Laboratory data

ZnAl2O4 (Fd-3m, spinel, calculated from cell) | experimental | density 4.6 g/cm³